formula & method & unit cell \\
\hline
Sm2.2S2.6As0.4 (film, polycrystalline film, microprobe composition) & experiment & a = 8.51 Å \\
Nb1.8Ta0.2BN (solubility limit, x approximate) & experiment & a = 3.17 Å, b = 17.85 Å, c = 3.11 Å \\